Laboratory data

As measured, Si (for CoH2 complex) is found to have a defect level above the valence band of 0.09 eV.
As measured, CdTe (acceptor complex, singly negative, trap level, for Cd vacancy-halogen donor on Te site associate (A-centre)) is found to have a defect level above the valence band of 0.12 eV.